{"formula": "MgO (ceramic, periclase, 298 K)", "source": "lab-measured", "thermal conductivity [W/(cm K)]": 0.37}
{"formula": "GaP0.1As0.9 (polycrystal, Te-, Se- or Si-doped, n = 2-4e18 cm-3, 273 K)", "source": "lab-measured", "thermal conductivity [W/(cm K)]": 0.22}
{"formula": "SiC (F-43m, polycrystal, β, CVD, grain size about 0.05 um, 373 K)", "source": "lab-measured", "thermal conductivity [W/(cm K)]": 0.14}
{"formula": "SnO2 (ceramic, 98 wt% SnO2, bulk density 6.5 g/cm3, 338.2 K)", "source": "lab-measured", "thermal conductivity [W/(cm K)]": 0.29}
{"formula": "ZnS", "source": "lab-measured", "thermal conductivity [W/(cm K)]": 0.24}
{"formula": "GaN (low dislocation density, low doping, HVPE, 300 K)", "source": "lab-measured", "thermal conductivity [W/(cm K)]": 2.3}
{"formula": "In0.53Ga0.47As (298 K)", "source": "lab-measured", "thermal conductivity [W/(cm K)]": 0.05}
{"formula": "TaC (ceramic, hot-pressed, density 13.87 g/cm3, scattered data, 570.9 K)", "source": "lab-measured", "thermal conductivity [W/(cm K)]": 0.37}
{"formula": "Os (hcp, 283 to 373 K)", "source": "lab-measured", "thermal conductivity [W/(cm K)]": 0.88}
{"formula": "Nb (873 K)", "source": "lab-measured", "thermal conductivity [W/(cm K)]": 0.65}
{"formula": "BaTiO3 (tetragonal, along [100], 300 K)", "source": "lab-measured", "thermal conductivity [W/(cm K)]": 0.062}
{"formula": "C (Fd-3m, diamond)", "source": "lab-measured", "thermal conductivity [W/(cm K)]": 19}
{"formula": "KCr(SO4)2(H2O)12 (cooled quickly in helium gas, 3.61 K)", "source": "lab-measured", "thermal conductivity [W/(cm K)]": 0.1}
{"formula": "Mo (purity at least 99.9%, 3 K)", "source": "lab-measured", "thermal conductivity [W/(cm K)]": 0.44}
{"formula": "Al2O3 (α, ruby, 0.05% Cr-doped, 298 K)", "source": "lab-measured", "thermal conductivity [W/(cm K)]": 0.42}
{"formula": "Cd (purity at least 99.9%, 5 K)", "source": "lab-measured", "thermal conductivity [W/(cm K)]": 69}
{"formula": "BaF2 (Fm-3m, fluorite, 273 K)", "source": "lab-measured", "thermal conductivity [W/(cm K)]": 0.12}
{"formula": "MnSi (polycrystal, 353 K)", "source": "lab-measured", "thermal conductivity [W/(cm K)]": 0.085}
{"formula": "CdTe (solid at the melting point, 1365 K)", "source": "lab-measured", "thermal conductivity [W/(cm K)]": 0.01}
{"formula": "Cu (70 K)", "source": "lab-measured", "thermal conductivity [W/(cm K)]": 6.7}
{"formula": "LiF (81 K)", "source": "lab-measured", "thermal conductivity [W/(cm K)]": 1.1}
{"formula": "MgO (973 K)", "source": "lab-measured", "thermal conductivity [W/(cm K)]": 0.1}
{"formula": "AlN (ceramic)", "source": "lab-measured", "thermal conductivity [W/(cm K)]": 0.62}
{"formula": "SiO2 (amorphous, fused silica, 314.2 K)", "source": "lab-measured", "thermal conductivity [W/(cm K)]": 0.012}